In the laboratory, GaAs shows a hole mass of 0.4 m_e.

According to lab measurements, Ge (conductivity mass, heavy holes, 4 K) has a hole mass of 0.29 m_e.

According to lab measurements, Sb2Te3 (R-3m, upper valence band, pocket principal axis m1) has a hole mass of 0.084 m_e.

According to lab measurements, ZnSiP2 has a hole mass of 0.4 m_e.

In the laboratory, Te (B parallel to c, approximate, in the basal plane, 77 K) shows a hole mass of 0.15 m_e.

In the laboratory, Si (conductivity, 300 K) shows a hole mass of 0.386 m_e.

In the laboratory, Pb0.784Sn0.216Te (8.5e+17 carriers per cm³, L-point valley, transverse to [111]; samples mainly p-type, transverse) shows a hole mass of 0.0225 m_e.

In the laboratory, GaAs (F-43m, zincblende, density-of-states, 300 K) shows a hole mass of 0.56 m_e.

According to lab measurements, PbTe (polycrystal, 1e+20 carriers per cm³, p-type, free-carrier optical mass, tentative value, two valence bands probably occupied, 298 K) has a hole mass of 0.3 m_e.

According to lab measurements, PbTe (L valleys, band curvature mass, transverse, 298 K) has a hole mass of 0.02 m_e.

According to lab measurements, Ga0.47In0.53As (lattice matched to InP, light holes) has a hole mass of 0.051 m_e.

According to lab measurements, CdSe (P63mc, wurtzite, B valence band, in the basal plane) has a hole mass of 0.9 m_e.

In the laboratory, ZnS shows a hole mass of 0.59 m_e.

According to lab measurements, InAs (from low-temperature measurements) has a hole mass of 0.4 m_e.

In the laboratory, PbSe (Fm-3m, rock salt, longitudinal, 77 K) shows a hole mass of 0.08 m_e.

According to lab measurements, GaSb (p-type, 1e17 to 1e19 holes per cm3, 300 K) has a hole mass of 0.35 m_e.